Measurements on ZnSe (at 633 nm, cubic, r41, high frequency (clamped)) yield a Pockels coefficient of 2 pm/V.

By experiment, one obtains for LiNbO3 (at 633 nm, r22, clamped) a Pockels coefficient of 3.4 pm/V.

Measurements on K2S2O6 (at 546 nm, trigonal 32, r11, unclamped) yield a Pockels coefficient of 0.26 pm/V.

By experiment, one obtains for GaAs (at 3390 nm, cubic, point group -43m, r41) a Pockels coefficient of 1.2 pm/V.

Measurements on Bi12SiO20 (at 633 nm, r41) yield a Pockels coefficient of 4.2 pm/V.

By experiment, one obtains for AgGaS2 (at 633 nm, r41) a Pockels coefficient of 4 pm/V.

By experiment, one obtains for RbTiOPO4 (r13) a Pockels coefficient of 11 pm/V.

By experiment, one obtains for BaTiO3 (r33, unclamped) a Pockels coefficient of 80 pm/V.

By experiment, one obtains for CuGaS2 (I-42d, at 1150 nm, chalcopyrite, r41, clamped) a Pockels coefficient of 1.9 pm/V.

By experiment, one obtains for HIO3 (at 630 nm, α, r52, 298 K) a Pockels coefficient of 7 pm/V.

By experiment, one obtains for RbTiOAsO4 (at 632.8 nm, r33, unclamped, 298 K) a Pockels coefficient of 40 pm/V.

Measurements on Ba2NaNb5O15 (at 633 nm, orthorhombic, tungsten bronze type, r15) yield a Pockels coefficient of 90 pm/V.